According to lab measurements, Mg3P2 has a density of 2.1 g/cm³.
In the laboratory, AgBr (bromargyrite) shows a density of 6.5 g/cm³.
According to lab measurements, Bi2(SO4)3 has a density of 5.1 g/cm³.
According to lab measurements, CeCO3F (bastnaesite, natural mineral, Ce partly replaced by other rare earths) has a density of 5.1 g/cm³.